{"formula": "Ge (sublimation enthalpy to monatomic gas at 298 K, 298 K)", "source": "experimental", "cohesive energy [kJ/mol]": 379.6}
{"formula": "Sn (I41/amd, β (white), enthalpy of atomisation)", "source": "experimental", "cohesive energy [kJ/mol]": 301.3}
{"formula": "Sc (atomization enthalpy of standard state, 298 K)", "source": "experimental", "cohesive energy [kJ/mol]": 377.8}
{"formula": "Al (sublimation enthalpy)", "source": "experimental", "cohesive energy [kJ/mol]": 324}
{"formula": "Sn (atomisation enthalpy at 298 K, 298 K)", "source": "experimental", "cohesive energy [kJ/mol]": 301.2}
{"formula": "Rb (Im-3m, bcc, standard enthalpy of atomization at 298 K, 298 K)", "source": "experimental", "cohesive energy [kJ/mol]": 81}
{"formula": "C (enthalpy of atomisation at 298.15 K, 298.15 K)", "source": "experimental", "cohesive energy [kJ/mol]": 716.7}
{"formula": "V (enthalpy of atomization at 298 K, 298 K)", "source": "experimental", "cohesive energy [kJ/mol]": 515}
{"formula": "Si (atomization enthalpy at 25 C, 298 K)", "source": "experimental", "cohesive energy [kJ/mol]": 450}
{"formula": "Li (standard enthalpy of atomization)", "source": "experimental", "cohesive energy [kJ/mol]": 159.3}
{"formula": "Kr (solid, latent heat of sublimation at triple point, 115.776 K)", "source": "experimental", "cohesive energy [kJ/mol]": 10.78}
{"formula": "Mn (atomisation enthalpy at 298 K, 298 K)", "source": "experimental", "cohesive energy [kJ/mol]": 281}
{"formula": "Ta (sublimation enthalpy at 298.15 K, 298 K)", "source": "experimental", "cohesive energy [kJ/mol]": 782}
{"formula": "Te (atomisation enthalpy at 298 K, 298 K)", "source": "experimental", "cohesive energy [kJ/mol]": 193}
{"formula": "Po (standard atomisation enthalpy)", "source": "experimental", "cohesive energy [kJ/mol]": 144}
{"formula": "Mg (atomisation enthalpy at 298 K, 298 K)", "source": "experimental", "cohesive energy [kJ/mol]": 147.1}
{"formula": "Cr (standard enthalpy of atomisation at 298.15 K, 298 K)", "source": "experimental", "cohesive energy [kJ/mol]": 396.6}
{"formula": "Ta (atomization enthalpy at 298 K, 298 K)", "source": "experimental", "cohesive energy [kJ/mol]": 781.6}
{"formula": "Mg (heat of atomization)", "source": "experimental", "cohesive energy [kJ/mol]": 150}
{"formula": "Sb (standard enthalpy of atomization at 298 K, 298 K)", "source": "experimental", "cohesive energy [kJ/mol]": 254}
{"formula": "Hf (enthalpy of atomization at 298 K, 298 K)", "source": "experimental", "cohesive energy [kJ/mol]": 669}
{"formula": "Ca (atomisation enthalpy at 298 K, from the element's standard state, 298 K)", "source": "experimental", "cohesive energy [kJ/mol]": 178.2}
{"formula": "KOH (enthalpy of atomisation at 298.15 K, 298.15 K)", "source": "experimental", "cohesive energy [kJ/mol]": 980.82}
{"formula": "Zr (atomisation enthalpy at 298 K, from standard state, 298 K)", "source": "experimental", "cohesive energy [kJ/mol]": 608.8}